formula, source, Seebeck coefficient [μV/K]
W (1400 K), measured, 19.6
Mo (1500 K), measured, 13.7
"Cu2ZnSnSe4 (polycrystal, 1e+19 carriers per cm³, sintered bulk)", measured, 130
"Co0.5Ni0.5 (electrodeposited interconnected nanowire network, 298 K)", measured, -18.3
Co (100 K), measured, -8.43
"Ni3Al (Pm-3m, L1_2, smoothed values, 1000 K)", measured, -6.3
Ni (100 K), measured, -8.5
"Au (approximate value, near room temperature)", measured, 2
"ZnCr2Se4 (Fd-3m, 5.2e+16 carriers per cm³, spinel, undoped, not annealed, 298 K)", measured, 740
Cu (700 K), measured, 4.16
Au (293 K), measured, 2
"ZnO (P63mc, film, 2.6e+19 carriers per cm³, wurtzite, n-type, Al-doped, on SrTiO3, deposited at 400 C, carrier density at 300 K, 300 K)", measured, -90
"Sc (older Pb reference scale, 150 K)", measured, -15.6
"RhP3 (Im-3, 6e+19 carriers per cm³, skutterudite, metallic, grown from tin flux, 298 K)", measured, 32
Mg (300 K), measured, -1.46
"Sr8Al9Ga7Si30 (7e+20 carriers per cm³, type VIII clathrate, n-type, 298 K)", measured, -33
"ThN (high-density zone-melted, interpolated between measurements, 100 K)", measured, -1
CeSi, measured, 3
"TaGe2 (P6222, CrSi2 type)", measured, 11
"ScN (8.6e+19 carriers per cm³, n-type)", measured, -39
"Yb0.29Co4Sb12 (Im-3, 6e+20 carriers per cm³, filled skutterudite, n-type, 300 K)", measured, -64
"La0.2Y0.8B6 (ceramic, 1.1e+22 carriers per cm³)", measured, -4.91
"Sb (mean over 0-100 C, 273 to 373 K)", measured, 43